Measurements on Bi2Te3 (lattice part, along c, 300 K) yield a thermal conductivity of 0.7 W/(m K).
Measurements on In2Se3 (β, 35 nm thick layer, in the basal plane) yield a thermal conductivity of 60 W/(m K).